Reported measurements

According to lab measurements, Rb (293 K) has a heat capacity of 28.6 J/(mol K).
According to lab measurements, C (graphite, at about 50 C, 323 K) has a heat capacity of 9.55 J/(mol K).